According to lab measurements, Si (for Si, 1173 to 1573 K) has an activation energy of diffusion of 4.86 eV. In the laboratory, Fe (α, for N) shows an activation energy of diffusion of 0.71117 eV. In the laboratory, Fe (ferrite, for Mn) shows an activation energy of diffusion of 2.4197 eV. According to lab measurements, GaAs (rapid thermal processing, Si film source with SiO2 cap, for Si, 1123 to 1323 K) has an activation energy of diffusion of 2.5 eV.